{"formula": "Pb0.25Sn0.75Te (Fm-3m, 6.5e+20 carriers per cm³, NaCl type, susceptibility mass, p-type, Drude fit, 77 K)", "source": "lab-measured", "hole mass [m_e]": 0.32}
{"formula": "CuGaS2", "source": "lab-measured", "hole mass [m_e]": 0.69}
{"formula": "ZnSnSb2 (valence band B)", "source": "lab-measured", "hole mass [m_e]": 0.25}
{"formula": "Sn (α, approximate)", "source": "lab-measured", "hole mass [m_e]": 0.2}
{"formula": "GaAs (F-43m, zincblende, heavy holes, 298 K)", "source": "lab-measured", "hole mass [m_e]": 0.45}
{"formula": "InSb (zincblende, light holes)", "source": "lab-measured", "hole mass [m_e]": 0.016}